| compound | heat of fusion [kJ/mol], measured |
|---|---|
| CaCl2 | 28.37 |
| P (yellow) | 0.648 |
| FeB | 62.66 |
| K2S | 16 |